Reported measurements

## Ga2O3 (β, shallow donor, for Si)
Measured results
defect level below the conduction band: 30 meV

## GaAs (donor, for Si)
Measured results
defect level below the conduction band: 5.8 meV